Reported measurements

Task: give the experimental result for Bi2TeO5 (smirnite).
Answer: unit cell a = 16.45 Å, b = 5.51 Å, c = 11.58 Å

Task: give the experimental result for Ba3Ga4Sb5 (orthorhombic).
Answer: unit cell a = 13.25 Å, b = 4.51 Å, c = 24.37 Å

Task: give the experimental result for AgF (cubic).
Answer: unit cell a = 4.93 Å

Task: give the experimental result for Pb23Sb25S60Cl (dadsonite, triclinic cell).
Answer: unit cell a = 8.28 Å

Task: give the experimental result for Gd2Fe16Co (R-3m, powder, Th2Zn17 type, 298 K).
Answer: unit cell a = 8.5 Å, c = 12.52 Å

Q: What unit cell has been measured for Ho6Pb2Se11 (orthorhombic)?
A: a = 4.06 Å.

Task: give the experimental result for GdBa2Cu3O7 (orthorhombic 123).
Answer: unit cell b = 3.89 Å

Task: give the experimental result for CsPbI3 (γ).
Answer: unit cell a = 8.86 Å, b = 8.58 Å, c = 12.47 Å

Task: give the experimental result for MnBr2 (P-3m1, CdI2 type).
Answer: unit cell a = 3.87 Å

Task: give the experimental result for Ca2GdTaO6.
Answer: unit cell a = 5.58 Å, b = 5.85 Å, c = 8.08 Å

Q: What unit cell has been measured for (La0.7Sr0.3)0.9CoO3 (powder, rhombohedral perovskite, hexagonal axes, oxygen content 3-delta)?
A: a = 5.42 Å, c = 13.29 Å.

Task: give the experimental result for Ag2BaGeS4 (tetragonal).
Answer: unit cell c = 8.02 Å

Task: give the experimental result for Y2GeO5 (monoclinic, unique axis c setting).
Answer: unit cell a = 14.94 Å, b = 10.58 Å, c = 6.87 Å

Q: What unit cell has been measured for TiB2 (film, phase in multiphase electroexplosion-alloyed layer on steel)?
A: c = 3.24 Å.

Q: What unit cell has been measured for RbLiO?
A: a = 6.57 Å, b = 3.52 Å, c = 8.89 Å.

Q: What unit cell has been measured for KSH (rhombohedral, hexagonal cell, 298 K)?
A: a = 4.95 Å, c = 9.91 Å.